Researchers measured C (diamond, liquid metal, with Sn, 1423 K) and found that its work of adhesion is 0.21 J/m².
When Al2O3 (liquid metal, with Au, 1370 K) is measured, the work of adhesion is 0.27 J/m².